Reported measurements

Bi2O3 (photocatalyst material) by measurement -> optical gap 2.81 eV
Ta2O5 (film, crystalline, annealed at 750 C, 0.15 um thick, ellipsometry) by measurement -> optical gap 5.11 eV
Si0.45Ge0.55 (amorphous, film, hydrogenated and fluorinated a-Si,Ge:H,F, bulk-film value) by measurement -> optical gap 1.3 eV
As2Se3 (amorphous, optical absorption edge) by measurement -> optical gap 1.7 eV
TiO2 (I41/amd, powder, anatase, unmodified photocatalyst powder) by measurement -> optical gap 3.22 eV
MgO (absorption edge, vacuum UV spectroscopy) by measurement -> optical gap 7.5 eV
In2O3 (film, 5.4e+19 carriers per cm³, Sn-doped (ITO), indirect, from alpha^1/2 plot, approximate, optical absorption) by measurement -> optical gap 2.8 eV
SrSnO3 (film, perovskite, direct, polycrystalline film on silica, UV-vis Tauc plot, 298 K) by measurement -> optical gap 4.2 eV
CdS (film, electrodeposited from acid bath, optical spectra) by measurement -> optical gap 2.4 eV
TiO2 (amorphous, film, indirect Tauc fit, spin-coated, annealed at 450 C, Tauc plot) by measurement -> optical gap 3.39 eV
Zn0.98Y0.02O (P63mc, film, wurtzite, direct, nanocrystalline porous sol-gel film on glass, transmittance, 298 K) by measurement -> optical gap 3.27 eV
K6Sb12O18(SbS3)2 (cetineite, photoconductivity onset, 298 K) by measurement -> optical gap 2.25 eV
CdS (hexagonal, approximate absorption threshold, direct, 298 K) by measurement -> optical gap 2.4 eV
TiO2 (P42/mnm, powder, rutile, mixed anatase-rutile powder, diffuse reflectance Tauc plot) by measurement -> optical gap 3.0 eV
C60 (fullerene solid, optical measurements) by measurement -> optical gap 1.8 eV
Zn3P2 (tetragonal, direct, approximate) by measurement -> optical gap 1.6 eV
CoP3 (298 K) by measurement -> optical gap 0.45 eV
Si (amorphous, film, a-Si used in thin-film solar cells, probably hydrogenated) by measurement -> optical gap 1.75 eV
CdS (film, chemical bath deposited, pH 10, as-grown) by measurement -> optical gap 2.51 eV
ZnS (film, 3% Cu-doped, SILAR-grown) by measurement -> optical gap 3.99 eV
CuInSe2 by measurement -> optical gap 0.92 eV
Tl3TaS4 (I-43m, optical transmittance edge) by measurement -> optical gap 2.6 eV
Zn0.8Mg0.2O (P63mc, film, wurtzite, nominal composition, Mg fraction 0.1725 by EDX, Tauc plot of absorption, 300 K) by measurement -> optical gap 3.75 eV
Si (amorphous, film, hydrogenated a-Si:H, H content unstated; approximate, energy where absorption is 10^4 cm-1, optical absorption, 300 K) by measurement -> optical gap 1.8 eV
Na3RbMg7(PO4)6 (C2/c, powder, direct-transition Kubelka-Munk plot, approximate, diffuse reflectance) by measurement -> optical gap 5.4 eV
In0.73Ga0.27As0.64P0.36 (film, direct, square-root fit to absorption edge, epitaxial layer on InP, optical absorption) by measurement -> optical gap 0.94 eV
EuO (powder, onset of absorption, ferromagnetic state, diffuse reflection, 20 K) by measurement -> optical gap 0.95 eV
Si0.851H0.149 (amorphous, film, a-Si:H, 14.9% H, LPCVD at 420 C, Tauc plot) by measurement -> optical gap 1.68 eV
InSe (approximate first absorption edge, 5 K) by measurement -> optical gap 1.35 eV
Bi2Fe4O9 (film, indirect) by measurement -> optical gap 2.05 eV
Bi2MoO6 (powder, microspheres, Tauc plot) by measurement -> optical gap 2.66 eV
ZnSe (film, direct, optical absorption Tauc plot) by measurement -> optical gap 2.65 eV